Reported measurements

When YCl3 is measured, the formation enthalpy is -975 kJ/mol.
When SbCl3 (orthorhombic, 298 K) is measured, the formation enthalpy is -381 kJ/mol.
When Mg3N2 (cubic) is measured, the formation enthalpy is -461 kJ/mol.
When Cr5Si3 (tetragonal) is measured, the formation enthalpy is -223 kJ/mol.
When Ba(ClO4)2(H2O)3 (P63/m, 298 K) is measured, the formation enthalpy is -1700 kJ/mol.
When CuI (marshite, 298 K) is measured, the formation enthalpy is -68 kJ/mol.
Researchers measured Sr(ClO4)2 (298 K) and found that its formation enthalpy is -763 kJ/mol.
Researchers measured Cd(NO3)2(H2O)4 (orthorhombic, 298 K) and found that its formation enthalpy is -1650 kJ/mol.
When ThRh3 (cubic, 298 K) is measured, the formation enthalpy is -322 kJ/mol.
Researchers measured GdF3 (298 K) and found that its formation enthalpy is -1700 kJ/mol.
When V2O5 (298 K) is measured, the formation enthalpy is -1600 kJ/mol.
When PbS (cubic) is measured, the formation enthalpy is -101 kJ/mol.
When W5Si3 (298 K) is measured, the formation enthalpy is -188 kJ/mol.
When Fe2SiO4 (Pnma, fayalite, 298 K) is measured, the formation enthalpy is -1480 kJ/mol.
Researchers measured TiS2 (hexagonal, 298 K) and found that its formation enthalpy is -407 kJ/mol.
When Fe0.947O (Fm-3m, wüstite, 298 K) is measured, the formation enthalpy is -266 kJ/mol.
When NH4Cl (solid, 298 K) is measured, the formation enthalpy is -314 kJ/mol.
When Tl2O is measured, the formation enthalpy is -170 kJ/mol.
Researchers measured Fe2O3 (α) and found that its formation enthalpy is -825 kJ/mol.
When GeTe (298 K) is measured, the formation enthalpy is -33 kJ/mol.
Researchers measured Bi2S3 (298 K) and found that its formation enthalpy is -143 kJ/mol.
Researchers measured GeBi6Te10 (298 K) and found that its formation enthalpy is -313 kJ/mol.
When CeS (298 K) is measured, the formation enthalpy is -457 kJ/mol.
When Sb2S3 (orange) is measured, the formation enthalpy is -147 kJ/mol.
When ICl3 (298 K) is measured, the formation enthalpy is -89 kJ/mol.
When BaCl2 (298.15 K) is measured, the formation enthalpy is -857 kJ/mol.
When VN (fcc metal lattice, 298 K) is measured, the formation enthalpy is -217 kJ/mol.
Researchers measured Ca(OH)2 (298 K) and found that its formation enthalpy is -986 kJ/mol.
Researchers measured SiO2 (low-cristobalite, 298 K) and found that its formation enthalpy is -908 kJ/mol.
When Cr2O3 (298 K) is measured, the formation enthalpy is -1130 kJ/mol.
Researchers measured PbO2 (β, 298 K) and found that its formation enthalpy is -277 kJ/mol.
When GdOCl (tetragonal, 298 K) is measured, the formation enthalpy is -984 kJ/mol.